Values from experiment

## RbTaO3 (monoclinic)
Measured results
monoclinic angle β: 94.87 °

## Cs11O3 (223 K)
Measured results
monoclinic angle β: 100.42 °

## MgB3O3(OH)5(H2O)5 (inderite)
Measured results
monoclinic angle β: 104.49 °

## CaLiAl2(Si2BeAl)O10(OH)2 (bityite)
Measured results
monoclinic angle β: 95.17 °